{"formula": "AuCl3 (monoclinic, terminal Cl, for Au-Cl)", "source": "lab-measured", "bond length [Å]": 2.2}